Laboratory data

KCl0.832Br0.168 (adiabatic, 523 K) | measured | bulk modulus 16 GPa
Mg (P63/mmc, polycrystal) | measured | bulk modulus 36 GPa
AgCl0.195Br0.805 (Fm-3m, rock salt, adiabatic, 298 K) | measured | bulk modulus 40 GPa
GaSb (F-43m, zincblende, low-temperature limit) | measured | bulk modulus 58 GPa